[experimental] In2O3 (film, undoped, oxygen-deficient film, deposited at -700 V bias, Hall): electron mobility = 42 cm²/(V s)
[experimental] GaAs (n-type, doping 1e17 per cm3): electron mobility = 4300 cm²/(V s)
[experimental] InP (6.5e+16 carriers per cm³, n-type, undoped, solution-grown, partially compensated, Hall, 300 K): electron mobility = 2150 cm²/(V s)
[experimental] In2O3 (film, 1.8e+19 carriers per cm³, 0.3 at.% Eu-doped, sprayed, annealed 450 C 1 h in nitrogen, Hall): electron mobility = 3.5 cm²/(V s)
[experimental] FeSi2 (300 K): electron mobility = 0.26 cm²/(V s)